Reported measurements

| composition | defect level above the valence band [meV], lab-measured |
|---|---|
| GaN (film, shallow acceptor, approximate, from free-to-acceptor band near 80 K, for Mg) | 190 |
| SiC (P63mc, 4H, acceptor, for Al) | 183 |